Reported measurements

| formula | band gap [eV], experimental |
|---|---|
| Ga0.84In0.16As0.68P0.32 (lattice matched to GaAs) | 1.55 |
| ZnSnP2 (disordered, direct, cation-disordered, photocurrent spectroscopy, 298 K) | 1.33 |
| SiC (P63mc, 4H, indirect, optical absorption) | 3.26 |
| Cs4CuSb2Cl12 (layered double perovskite, nearly direct) | 1.0 |
| Ga0.5In0.5P (direct, lattice matched to GaAs) | 1.9 |
| GaN (P63mc, wurtzite, 300 K) | 3.42 |
| GaAs (direct, from absorption analysis, optical absorption, 290 K) | 1.44 |
| GaN (P63mc, wurtzite, direct, 120 K) | 3.47 |
| LiTaO3 | 4.6 |
| Sn17Zn7P22I8 (298 K) | 0.25 |
| PbTe (cubic) | 0.3 |
| Xe (fcc, exciton series limit) | 9.33 |
| ZnGeAs2 (chalcopyrite) | 1.16 |
| GaP (used with 22.7 K luminescence data) | 2.34 |
| SnO2 | 3.6 |
| ThO2 (approximate) | 5.5 |
| AlP (zincblende, indirect, 0 K) | 2.49 |
| SiC (P63mc, 6H, low temperature) | 3.02 |
| Zn0.8Mg0.2S0.26Se0.74 (N-doped, p-type) | 3.15 |
| PbSe (direct, thermal gap, extrapolated to zero pressure, Hall effect and resistivity, 298 K) | 0.27 |
| CsSn0.5Ge0.5I3 (perovskite) | 1.5 |
| C (Fd-3m, diamond) | 5.8 |
| GaAs (F-43m, zincblende, direct, 298 K) | 1.44 |
| Si (extrapolated to 0 K, 0 K) | 1.17 |